Values from experiment

SiC (P63mc, ceramic, 6H, representative of fully dense polycrystal) | experimental | shear modulus 194 GPa
Al (polycrystal, 99% purity) | experimental | shear modulus 25 GPa
MgAl2O4 (Fd-3m, ceramic, spinel, hot-pressed, theoretically dense) | experimental | shear modulus 104 GPa
(HfO2)0.9(Y2O3)0.1 (Fm-3m, fluorite, Hill average from single-crystal constants, 298 K) | experimental | shear modulus 84.1 GPa
Bi (R-3m, A7, 298 K) | experimental | shear modulus 12.75 GPa
Cu | experimental | shear modulus 45.2 GPa
Ni | experimental | shear modulus 80.8 GPa
Sr (α (fcc)) | experimental | shear modulus 6.2 GPa
Au (along [111]) | experimental | shear modulus 17.652 GPa
SiC | experimental | shear modulus 192 GPa
EuF2 (Fm-3m, fluorite, Hill average of single-crystal constants, 300 K) | experimental | shear modulus 30.79 GPa
Cr2O3 (R-3c, α-Al2O3 type (trigonal), Hill average, 293 K) | experimental | shear modulus 123.2 GPa
Ti (polycrystal, unalloyed titanium, 298 K) | experimental | shear modulus 39.72 GPa
Cu (average value, isotropic, 298 K) | experimental | shear modulus 43 GPa
MgAl2O4 (Fd-3m, spinel, 298 K) | experimental | shear modulus 110 GPa
Fe0.60Ni0.40 (paramagnetic-state modulus) | experimental | shear modulus 72 GPa
Nb (Im-3m, bcc) | experimental | shear modulus 37.6 GPa
InP | experimental | shear modulus 34 GPa
Mn | experimental | shear modulus 78 GPa
CaMoO4 (Hill average from single-crystal elastic constants, 293 K) | experimental | shear modulus 39.84 GPa
Ni2SiO4 (olivine, isotropic average, 298 K) | experimental | shear modulus 80 GPa
CaAl2Si2O8 (Ca-feldspar) | experimental | shear modulus 38 GPa
TiS2 (polycrystal, G2, intralayer shear, from VT2 and density, textured polycrystal, in the basal plane) | experimental | shear modulus 34.7 GPa
Ta (polycrystal) | experimental | shear modulus 72.8 GPa
Pt0.749Rh0.251 (polycrystal, wire, 883 K) | experimental | shear modulus 54.3 GPa
NbN (isotropic average) | experimental | shear modulus 156 GPa
Sb (rhombohedral) | experimental | shear modulus 20 GPa
Lu (polycrystal, 298 K) | experimental | shear modulus 27 GPa
La (polycrystal, 300 K) | experimental | shear modulus 13.6 GPa
CaO (isotropic average, 900 K) | experimental | shear modulus 71.9 GPa
ZnS (P63mc, wurtzite, 298 K) | experimental | shear modulus 33.3 GPa
Pb (polycrystal, rolled) | experimental | shear modulus 5.4 GPa